K₄GeSe₄ possesses a band gap of approximately 2.46 eV.

The band gap in KBr amounts to 7.4 eV.